Measured properties

Q: What activation energy of diffusion has been measured for CsI (for In, 667 to 833 K)?
A: 1.5 eV.

Q: What activation energy of diffusion has been measured for Cd (for Cd, in the basal plane)?
A: 0.82 eV.

Q: What activation energy of diffusion has been measured for Ge (electronically intrinsic, for In, 823 to 1173 K)?
A: 3.51 eV.

Q: What activation energy of diffusion has been measured for GaAs (Ga2Se3 layer formed, for Se)?
A: 4.16 eV.